Values from experiment

Mn1.5Fe0.5PO4(OH) (P21/c, triploidite, shortest bond at P(1) site, P(1)-O(7), for P-O) was studied experimentally, and its bond length equals 1.495 Å.
As measured, Sn (diamond, for Sn-Sn) is found to have a bond length of 2.8 Å.
As measured, Na0.21Nb6Cl10.5O3 (mean, apical (outer) O ligand, for Nb-O) is found to have a bond length of 2.228 Å.
Nb3Cl5O2 (mean, edge-bridging inner O, for Nb-O) was studied experimentally, and its bond length equals 2.01 Å.
As measured, NiI2 (R-3m, CdCl2 type, for Ni-I) is found to have a bond length of 2.78 Å.
Cr3Ir (Pm-3n, A15, for Cr-Cr) was studied experimentally, and its bond length equals 2.35 Å.
BeI2 (tetrahedral metal coordination, for Be-I) was studied experimentally, and its bond length equals 2.417 Å.
Nb3Cl5O2 (Pnnm, Nb2-O apical, to neighbouring unit, for Nb-O, 295 K) was studied experimentally, and its bond length equals 2.132 Å.
SnS (Pnma, two bonds per Sn in b-c plane, for Sn-S, 298 K) was studied experimentally, and its bond length equals 2.69 Å.
Mg (for Mg-Mg, 298 K) was studied experimentally, and its bond length equals 3.1971 Å.
KCuF3 (I4/mcm, tetragonal distorted perovskite, shortest of three Cu-F distances, for Cu-F) was studied experimentally, and its bond length equals 1.89 Å.
As measured, Al (Fm-3m, fcc (A1), for Al-Al) is found to have a bond length of 2.858 Å.
As measured, TiO2 (rutile, mean over octahedral Ti site, for Ti-O) is found to have a bond length of 1.96 Å.
MnF3 (longest of three Jahn-Teller distorted distances, for Mn-F) was studied experimentally, and its bond length equals 2.09 Å.
NH4IO3 (one of three inequivalent bonds, for I-O) was studied experimentally, and its bond length equals 1.84 Å.
As measured, KNiF3 (Pm-3m, perovskite, for Ni-F) is found to have a bond length of 2.01 Å.